Laboratory data

## Si0.5C0.5 (amorphous, film, PECVD film from SiH4/CH4/H2, Gaussian fit of first RDF peak, for Si-Si)
Experimental results
bond length: 2.35 Å

## KMg3AlSi3O10(OH)2 (phlogopite, mean, octahedral M1 site, for Mg-O)
Experimental results
bond length: 2.056 Å

## Cu2P4O12 (C2/c, mean M-O distance, second of two six-coordinated cation sites, for Cu-O)
Experimental results
bond length: 2.12 Å

## Ar (solid, for Ar-Ar)
Experimental results
bond length: 3.84 Å

## NaAl(SO4)2(H2O)12 (alum, water H2O(1), first H, riding-motion corrected, for O-H)
Experimental results
bond length: 1.054 Å

## BaNi(CN)4(H2O)4 (C2 site, for Ni-C)
Experimental results
bond length: 1.861 Å

## (NH4)2SbCl5 (shortest of several unequal bonds, for Sb-Cl)
Experimental results
bond length: 2.36 Å

## YMnO3 (hexagonal, equatorial Mn-O3, after strong-gravity treatment, for Mn-O, 298 K)
Experimental results
bond length: 2.053 Å

## VO2 (film, metallic monoclinic (mM), short V-V distance in dimerised chain, for V-V)
Experimental results
bond length: 2.72 Å

## MgCaSiO4 (Pnma, olivine type, T-O(1) bond, shortest in tetrahedron, for Si-O)
Experimental results
bond length: 1.617 Å

## Fe (bcc, for Fe-Fe, 298 K)
Experimental results
bond length: 2.48 Å

## AgAuTe4 (sylvanite, Te(1)-Te(2) close approach, for Te-Te)
Experimental results
bond length: 2.89 Å

## Y2BaCuO5 (two shortest bonds of square pyramid, for Cu-O)
Experimental results
bond length: 2.01 Å

## K2PtCl6 (Fm-3m, K2PtCl6 type, for K-Cl)
Experimental results
bond length: 3.44 Å

## ZrSiO4 (I41/amd, zircon, shorter set of 4; other 4 at 2.29 A, for Zr-O)
Experimental results
bond length: 2.15 Å

## K2PdCl4 (P4/mmm, for Pd-Cl)
Experimental results
bond length: 2.313 Å

## LiTaO3 (R3c, shorter Li-O bonds, for Li-O)
Experimental results
bond length: 2.041 Å

## V7S8 (P3221, eliopoulosite, mean of V2 octahedron, natural crystal with minor Ni, Fe, for V-S)
Experimental results
bond length: 2.413 Å

## NpBi (Fm-3m, NaCl type, for Np-Bi)
Experimental results
bond length: 3.186 Å

## Rb2Be2Si2O7 (Pnn2, mean, for Be-O)
Experimental results
bond length: 1.55 Å

## Dy65Al35 (amorphous, asymmetric line shape analysis, for Dy-Dy, 200 K)
Experimental results
bond length: 3.55 Å

## VOMoO4 (P4/n, short axial V=O bond, for V-O)
Experimental results
bond length: 1.677 Å

## Mn3SnC (cubic, low temperature, longer bonds, 0.33 of distribution, for Mn-Mn)
Experimental results
bond length: 2.869 Å

## Ni (for Ni-Ni)
Experimental results
bond length: 2.491 Å

## Si3N4 (P31c, α, average, for Si-N)
Experimental results
bond length: 1.74 Å

## Na6Pd(SO3)4(H2O)2 (I41/a, tetragonal, second of two independent anions, for Pd-S)
Experimental results
bond length: 2.341 Å

## Ga (amorphous, film, first peak of radial distribution function, for Ga-Ga, 4.2 K)
Experimental results
bond length: 2.78 Å

## Si (tetrahedrally coordinated structure, for Si-Si)
Experimental results
bond length: 2.34 Å

## TlAsS2 (P21/c, lorandite, average over three bonds, for As-S)
Experimental results
bond length: 2.28 Å

## Rb3IrBr6 (for Ir-Br)
Experimental results
bond length: 2.508 Å

## IRh4Sb12 (Im-3, filled skutterudite, shorter edge of Sb4 ring, for Sb-Sb)
Experimental results
bond length: 2.88 Å

## LaOAgS (P4/nmm, for La-S)
Experimental results
bond length: 3.255 Å